By experiment, one obtains for ZrB (face-centred cubic) a superconducting temperature of 3.3 K.
Measurements on La1.85Sr0.15CuO4 (hole-doped) yield a superconducting temperature of 34 K.
By experiment, one obtains for La1.79Sr0.21CuO4 (polycrystal, tetragonal, onset) a superconducting temperature of 30 K.
Measurements on HoNi2B2C (onset in a point contact with Ag) yield a superconducting temperature of 8.5 K.
By experiment, one obtains for LiTi2O3.9 (Fd-3m, spinel) a superconducting temperature of 11.26 K.
Measurements on NdO0.9F0.1FeAs yield a superconducting temperature of 43 K.
By experiment, one obtains for Sn (I41/amd, white) a superconducting temperature of 3.722 K.
By experiment, one obtains for TaH0.12 (body-centred cubic) a superconducting temperature of 2.81 K.
By experiment, one obtains for MoN0.65 (film, cubic, onset, on MgO, grown at 40 mTorr) a superconducting temperature of 4.8 K.
By experiment, one obtains for GdBa2Cu3O7 (film, epitaxial (001) MOCVD film on LaAlO3, oxygen annealed) a superconducting temperature of 91 K.
Measurements on Au5Ba (D2d, hexagonal) yield a superconducting temperature of 0.7 K.
Measurements on B0.0053C0.9947 (film, diamond, onset, boron-doped diamond 0.53% B, (111)-oriented film) yield a superconducting temperature of 7.4 K.